| Crystal | Forbidden gap (eV) |
|---|---|
| PbSnF₄ | 3.5 |
| Li₂PbSiS₄ | 2.51 |